Li₂SrSnS₄ exhibits a band gap of about 3.1 eV.

For PdSn, the band gap is zero.

$E_g$(Ga₄SnS₇) = 3.1 eV.

Another example is TlGaSn₂Se₆, with a band gap of 1.86 eV.

Strontium tin oxide (SrSnO₃) has a band gap of about 4.16 eV.

Cu₂MgSn₃S₈ ($E_g$ = 1.65 eV) is a semiconductor.